Experimental results

- Nd2GeO5 (high-temperature region, above bend at 950 K, for O): activation energy of ionic conduction (measured) 1.5 eV
- Ce0.8Sm0.15Sr0.05O2 (ceramic, total conductivity, oxygen-deficient O2-delta, for O): activation energy of ionic conduction (measured) 0.66 eV
- Zr0.87Ca0.13O1.87 (Fm-3m, fluorite, 13 mol% CaO, for O): activation energy of ionic conduction (measured) 1.11 eV
- KCl (intrinsic, vacancy contribution, for K): activation energy of ionic conduction (measured) 1.92 eV
- Li2SO4 (fcc, high-temperature phase, from sigma*T, for Li): activation energy of ionic conduction (measured) 0.43 eV
- NaNO3 (along c, 293 to 503 K): activation energy of ionic conduction (measured) 0.94 eV
- Ce0.89La0.22O2.11 (5% anion vacancies, for O): activation energy of ionic conduction (measured) 0.91 eV
- NaBr (low-temperature range, from ln(sigma) vs 1/T, 523 to 673 K): activation energy of ionic conduction (measured) 0.7988 eV